Laboratory data

composition	bond length (lab-measured) [Å]
Sn (white tin, tetragonal, for Sn-Sn)	3.016
Sr (Im-3m, γ (bcc), phase stable above 878 K, for Sr-Sr)	4.22